Laboratory data

Ca2Fe2Si5O14(OH) (babingtonite) | measured | unit cell a = 12.18 Å, b = 6.68 Å, c = 7.5 Å
AlCo (Pm-3m, CsCl type) | measured | unit cell a = 2.85 Å
NH4FeBP2O8(OH) (monoclinic) | measured | unit cell b = 8.285 Å
Ca2La8(SiO4)6O2 (P63/m, apatite) | measured | unit cell a = 9.63 Å, c = 7.12 Å
CuInS2 (tetragonal) | measured | unit cell a = 5.51 Å, c = 11.05 Å
LaTl3 (Pm-3m, L1_2) | measured | unit cell a = 4.803 Å
TiO2 (tP6) | measured | unit cell a = 4.59 Å
Co2Cr0.6Fe0.4Al (Fm-3m, powder, L21, 298 K) | measured | unit cell a = 5.737 Å